Si (saturation density of phosphorus, for P, 1073 K) | experimental | solid solubility 3e+20 per cm³
Si (maximum, for Nb) | experimental | solid solubility 5e+14 per cm³
Si (for Pt, 973 K) | experimental | solid solubility 1.9e+14 per cm³
PbTe (maximum, excess Te over stoichiometry, approximate temperature, for Te, 1048 K) | experimental | solid solubility 7.6e+18 per cm³
Ge (maximum, for Ga) | experimental | solid solubility 5e+20 per cm³
Si (maximum, for Au, 1573 K) | experimental | solid solubility 1.2e+17 per cm³
Ge (for As, 1173 K) | experimental | solid solubility 6e+19 per cm³
InAs (Zn and S co-doped, Zn/S = 1:1, for Zn + S, 973 K) | experimental | solid solubility 6.1e+20 per cm³
Si (maximum, for Ti) | experimental | solid solubility 1e+15 per cm³
Ge (maximum, for Zn, 1043 K) | experimental | solid solubility 2.5e+18 per cm³
Si (some tabulated values extrapolated from lower temperatures, for Sn, 1473 K) | experimental | solid solubility 6e+19 per cm³
Si (old ASTM calibration, for O, 1173 K) | experimental | solid solubility 1.2e+17 per cm³